Values from experiment

KNbO2F (powder, cubic) by measurement -> unit cell a = 4.01 Å
CaZn5 (hP6) by measurement -> unit cell a = 5.42 Å
MnAl3 (orthorhombic) by measurement -> unit cell b = 12.63 Å
Ba7Nb3.9Cr0.1MoO20.05 (P-3m1, powder, 7H polytype, 298 K) by measurement -> unit cell a = 5.864 Å, c = 16.534 Å
BaCeOF3 (Fm-3m, fluorite type) by measurement -> unit cell a = 6.12 Å
BaTiO3 (P4mm, powder, tetragonal perovskite, 550 nm particles, molten-salt synthesis at 900 C) by measurement -> unit cell a = 3.997 Å, c = 4.023 Å
Mn3Al2Si3O12 (spessartine, synthetic end member) by measurement -> unit cell a = 11.614 Å
Yb2Ni10B5 (298 K) by measurement -> unit cell b = 8.943 Å
Tl2CaFe(NO2)6 (J2_1 or related type) by measurement -> unit cell a = 10.32 Å
Np (P4212, β) by measurement -> unit cell a = 4.9 Å, c = 3.39 Å
FeAsS (arsenopyrite, 298 K) by measurement -> unit cell a = 5.76 Å, b = 5.69 Å, c = 5.785 Å
Ce7O12 (R-3) by measurement -> unit cell a = 10.37 Å, c = 9.67 Å
Au0.687Ag0.313 by measurement -> unit cell a = 4.065 Å
Co2(AsO4)Cl by measurement -> unit cell a = 6.88 Å, b = 6.593 Å, c = 4.932 Å
Fe20W22O29N29 (powder, cubic, composition from microprobe, N:O taken as 1) by measurement -> unit cell a = 4.233 Å
ThIr (CrB type) by measurement -> unit cell a = 3.894 Å, b = 11.13 Å
In0.77Tl0.23 (fcc austenite, high-temperature cubic phase) by measurement -> unit cell a = 4.745 Å
Cu2GeSe3 (tetragonal, 473 K) by measurement -> unit cell a = 5.61 Å, c = 10.987 Å
Fe(NO3)3(H2O)9 by measurement -> unit cell a = 13.989 Å, b = 9.701 Å, c = 11.029 Å
Ho(OH)3 (hexagonal) by measurement -> unit cell a = 6.24 Å, c = 3.53 Å
Ca2Al(OH)6Cl(H2O)2 (R-3, Friedel's salt, R-3) by measurement -> unit cell a = 5.749 Å, c = 23.492 Å
Gd0.7Ca0.3MnO3 (polycrystal, orthorhombic) by measurement -> unit cell a = 5.55 Å, b = 7.51 Å, c = 5.34 Å
Ni (1673 K) by measurement -> unit cell a = 3.6 Å
La0.9Sr0.1Ga0.8Mg0.2O3 (Pm-3m, powder, cubic perovskite, oxygen-deficient, O3-delta, 1073 K) by measurement -> unit cell a = 3.976 Å
Ir1.33V2.67 (Pm-3n, A15) by measurement -> unit cell a = 4.794 Å
EuBa2Cu3O6 (tetragonal, oxygen-deficient) by measurement -> unit cell a = 3.883 Å, c = 11.814 Å
Tl2Ba2Ca3Cu4O12 (I4/mmm, Tl2234) by measurement -> unit cell a = 3.853 Å
Cu2GeS3 (high-temperature form, 298 K) by measurement -> unit cell a = 5.317 Å
CsNiF3 (R-3m, 9R) by measurement -> unit cell a = 6.15 Å, c = 22.32 Å
TaAsO5 (orthorhombic) by measurement -> unit cell a = 11.57 Å, b = 5.31 Å, c = 6.66 Å
HgSO4 (orthorhombic) by measurement -> unit cell a = 4.817 Å, b = 6.577 Å, c = 4.783 Å
Bi2Sr2CaCu2O8 (orthorhombic Bi-2212) by measurement -> unit cell b = 5.411 Å